Laboratory data

Ta (effective Richardson-Dushman value, from emission slope) by measurement -> work function 4.1 eV
Ta by measurement -> work function 4.1 eV